Laboratory data

[experimental] NH4Sc(SO4)2 (at 589 nm, greatest principal value): refractive index = 1.6